GaAs (thermal energy, temperature approximate, for Cu, 150 K) by measurement -> defect level above the valence band 0.4 eV
GaN (film, C on N site, +1/0 transition, MOCVD p-type, for C) by measurement -> defect level above the valence band 0.29 eV